compound & method & heat capacity [J/(mol K)] \\
\hline
S (monoclinic, 273 to 311 K) & experiment & 24 \\
SiO2 (amorphous, fused silica, mean over 0-100 C, 273 to 373 K) & experiment & 44 \\
NaNO3 (298 K) & experiment & 90 \\
LiH (298.15 K) & experiment & 28 \\
PbSiO3 (alamosite, 298.15 K) & experiment & 90 \\
MgAl2O4 (Fd-3m, spinel, approximate, 293 K) & experiment & 125 \\
Re (300 K) & experiment & 26 \\
K (Im-3m, bcc, 293.15 K) & experiment & 30 \\